composition & method & formation enthalpy [kcal/mol] \\
\hline
Ca4Al2O7(H2O)19 (298 K) & experiment & -2410 \\
Cd5Na (298 K) & experiment & -12 \\
Mg(ClO4)2(H2O)6 (298 K) & experiment & -584 \\
Mg3Sb2 (298 K) & experiment & -72 \\